Experiments find that VSi2 (hexagonal) has a unit cell of a = 4.562 Å. Experiments find that Mn3O4 (I41/amd, hausmannite, large spinel-type cell) has a unit cell of a = 8.14 Å, c = 9.42 Å. Experiment gives K2MnCl4(H2O)2 (I4/mmm, tetragonal) a unit cell of a = 7.415 Å, c = 8.22 Å. Experiments find that U3O8 (orthorhombic) has a unit cell of c = 4.132 Å. Experiments find that Fe2As (P4/nmm, C38) has a unit cell of a = 3.63 Å, c = 5.98 Å. Experiments find that V42Fe8.3Ti29Cr20.7 (Im-3m, bcc) has a unit cell of a = 3.045 Å. Experiments find that Mg(NH3)6I2 (Fm-3m, K2PtCl6 type) has a unit cell of a = 10.98 Å. Experiments find that UAlRu (P-62m) has a unit cell of a = 6.92 Å.